Laboratory data

Task: give the experimental result for C (1s, for C).
Answer: core-level binding energy 284.5 eV

Q: What core-level binding energy has been measured for Bi2MoO6 (powder, orthorhombic, 4f5/2, Bi3+, oxygen-deficient sample, C 1s at 284.8 eV, for Bi)?
A: 164.38 eV.

Task: give the experimental result for S (3s, relative to Fermi level, for S).
Answer: core-level binding energy 16 eV

Q: What core-level binding energy has been measured for Lu (4p1/2, for Lu)?
A: 412.4 eV.

Q: What core-level binding energy has been measured for Rb (4s, for Rb)?
A: 30 eV.

Task: give the experimental result for K3Rh(NO3)6 (N 1s of the NO3 group, for N).
Answer: core-level binding energy 407.5 eV

Task: give the experimental result for Gd (4d5/2, for Gd).
Answer: core-level binding energy 142.6 eV

Q: What core-level binding energy has been measured for Ge ((110) face, 3d, relative to valence band maximum, for Ge)?
A: 29.52 eV.

Q: What core-level binding energy has been measured for Na (2p1/2, for Na)?
A: 30.6 eV.

Task: give the experimental result for YBa2Cu3O6.5 (tetragonal, 5p3/2, relative to Fermi level, for Ba).
Answer: core-level binding energy 14.2 eV

Task: give the experimental result for KCl (2p3/2, for Cl).
Answer: core-level binding energy 198 eV

Q: What core-level binding energy has been measured for Cs (4p1/2, for Cs)?
A: 172.4 eV.

Task: give the experimental result for LaFeO3 (powder, 2p1/2, discharged electrode, for Fe).
Answer: core-level binding energy 724.1 eV

Task: give the experimental result for Fe (2p, in transfer film on steel, for Fe).
Answer: core-level binding energy 707 eV

Task: give the experimental result for NiFe2O4 (spinel, 2p3/2, for Ni).
Answer: core-level binding energy 856.9 eV

Task: give the experimental result for Fe2O3 (Fe 2p3/2, for Fe).
Answer: core-level binding energy 710.6 eV